Experimental results

[measured] GaAs ((100) face, sputtered and/or annealed clean surface, with Au): Schottky barrier for electrons = 0.9 eV
[measured] SiO2 (amorphous, film, SiO2 electron affinity taken as 0.9 eV, with Cu): Schottky barrier for electrons = 3.97 eV
[measured] GaAs ((100) face, 1e+16 carriers per cm³, n-type, SiCl4 reactive ion etched surface, mean of main distribution, with Au, 298 K): Schottky barrier for electrons = 0.81 eV
[measured] GaAs ((100) face, n-type, no interlayer, with Pd): Schottky barrier for electrons = 0.91 eV
[measured] Ge (n-type, with Fe, 300 K): Schottky barrier for electrons = 0.42 eV
[measured] InP (n-type; same value quoted for several metals, with Al): Schottky barrier for electrons = 0.48 eV
[measured] GaAs ((001) face, Co deposited by electroless deposition, with Co): Schottky barrier for electrons = 1 eV
[measured] Ge (n-type, with Ni): Schottky barrier for electrons = 0.482 eV
[measured] GaAs ((110) face, n-type, UHV-cleaved, as-deposited, with Al): Schottky barrier for electrons = 0.83 eV
[measured] SiO2 (amorphous, film, zero-field, Al/SiO2/Si stack, with Al): Schottky barrier for electrons = 3.25 eV
[measured] Si ((100) face, n-type, n = 2e15 cm-3, 100 Å Au film, with Au): Schottky barrier for electrons = 0.82 eV
[measured] GaP (n-type, chemically etched surface, with Cu, 300 K): Schottky barrier for electrons = 1.2 eV
[measured] SiC (6H, with Pt): Schottky barrier for electrons = 1.31 eV
[measured] GaSb (n-type, highest reported value, with Au, 300 K): Schottky barrier for electrons = 0.61 eV
[measured] GaAs ((110) face, n-type, clean surface, with Ni): Schottky barrier for electrons = 0.82 eV
[measured] ZnO (film, apparent barrier, ideality factor 2.15, MBE film on p-Si, with Au, 298 K): Schottky barrier for electrons = 0.6 eV
[measured] GaAs (n-type, with Ni): Schottky barrier for electrons = 0.77 eV
[measured] Si ((110) face, epitaxial interface with (111) A facets, with NiSi2): Schottky barrier for electrons = 0.65 eV
[measured] InP ((100) face, in situ cleaned, n-type, with Au): Schottky barrier for electrons = 0.65 eV
[measured] Si (n-type Si, with Ni): Schottky barrier for electrons = 0.65 eV
[measured] GaAs (1e+16 carriers per cm³, n-type, electrodeposited contact on anodically etched surface, with Ni): Schottky barrier for electrons = 0.8 eV
[measured] Si ((100) face, n-type, with Al): Schottky barrier for electrons = 0.81 eV
[measured] SiC (P63mc, (0001) face, 6H, n-type, Si-terminated face, epitaxial Ti, as-deposited, with Ti): Schottky barrier for electrons = 0.88 eV
[measured] SnO2 (with Cu, 298 K): Schottky barrier for electrons = 0.47 eV